Sm2(SO4)3 (from susceptibility at T, not Curie-Weiss fit, for Sm, 293 K) | experimental | effective paramagnetic moment 1.58 μB